Experimental results

According to lab measurements, BaCuSi4O10 (P4/ncc, at 589 nm, effenbergerite, in the basal plane) has a refractive index of 1.6.